Energy gap
- In2O3(ZnO)3: 2.6 eV
- ZnFe2O4: 1.9 eV